As measured, GaI3 is found to have a standard entropy of 204 J/(mol K). As measured, PbB4O7 (298 K) is found to have a standard entropy of 167 J/(mol K). As measured, Fe2O3 (R-3c, hematite, 298 K) is found to have a standard entropy of 90.9 J/(mol K). U (298 K) was studied experimentally, and its standard entropy equals 50.3 J/(mol K). KNO3 (Pnma, orthorhombic G0_2 type, 298 K) was studied experimentally, and its standard entropy equals 132.9 J/(mol K). As measured, Fe3Al2Si3O12 (almandine, 298 K) is found to have a standard entropy of 342 J/(mol K). As measured, CaFeSi2O6 (hedenbergite, 298 K) is found to have a standard entropy of 171.43 J/(mol K). As measured, Nd2O3 (298.15 K) is found to have a standard entropy of 158.5 J/(mol K).